- NH4BF4 (barberiite, orthorhombic): density (experimental) 1.86 g/cm³
- ZnO (P63mc, zincite, calculated from X-ray cell): density (experimental) 5.699 g/cm³
- CaH2 (Pnma, orthorhombic, calculated from unit cell): density (experimental) 1.9 g/cm³
- LiAlSi2O6 (C2/c, spodumene, C-centered clinopyroxene, from unit cell): density (experimental) 3.176 g/cm³
- MnS2 (Pa-3, hauerite (pyrite type), natural mineral, specific gravity): density (experimental) 3.463 g/cm³
- LiNiO2 (R-3m, rhombohedral CsCl2I type): density (experimental) 4.81 g/cm³
- Pb9Sb22S42 (zinkenite, hexagonal, calculated from X-ray cell): density (experimental) 5.34 g/cm³
- Na3Sb (P63/mmc, hexagonal, calculated from crystal structure): density (experimental) 2.67 g/cm³